Reported measurements

composition & method & refractive index \\
\hline
GeAs4Se5 (amorphous, film, at 1240 nm, as evaporated) & experiment & 2.7 \\
PbUO2SiO4(H2O) (at 589 nm, kasolite) & experiment & 1.91 \\
Mo (at 1030 nm, 298 K) & experiment & 2.44 \\
FeSO4(H2O)7 (at 589 nm, melanterite, least principal value) & experiment & 1.47 \\
BaTiO3 (long-wavelength electronic limit n_inf, extrapolated, in the basal plane) & experiment & 2.277 \\
(ZrO2)0.91(Y2O3)0.09 (at 589 nm) & experiment & 2.1768 \\
K3Fe(CN)6 (P21/c, at 589 nm, monoclinic, least principal value) & experiment & 1.561 \\
Gd3Sc2Ga3O12 (Nd,Cr-codoped) & experiment & 1.942 \\
Ca3Fe2(SiO4)3 (Ia-3d, at 589 nm, andradite garnet, demantoid variety) & experiment & 1.888 \\
CaB3O3(OH)5(H2O)4 (at 589 nm, inyoite, greatest principal value) & experiment & 1.52 \\
MgSO4(H2O)7 (at 656 nm, least principal value, 293 K) & experiment & 1.4307 \\
KH2AsO4 (I-42d, at 656 nm, tetragonal, along c) & experiment & 1.5146 \\